Experimental results

- MgLiPO4 (olivine type, Pnma setting): unit cell (experimental) a = 10.147 Å, b = 5.909 Å, c = 4.692 Å
- Ca (Im-3m, γ, bcc, 773 K): unit cell (experimental) a = 4.486 Å